Values from experiment

Ge (cubic) | measured | thermal conductivity 0.59 W/(cm K)
Ce (face-centered cubic, 300 K) | measured | thermal conductivity 0.114 W/(cm K)
SiC (4H) | measured | thermal conductivity 4.56 W/(cm K)
LaCrO3 (ceramic, perovskite, 298 K) | measured | thermal conductivity 0.018 W/(cm K)